Values from experiment

composition, source, heat capacity [J/(mol K)]
"PbSO4 (Pnma, anglesite, 298 K)", experimental, 104.3
Co2SiO4 (300 K), experimental, 134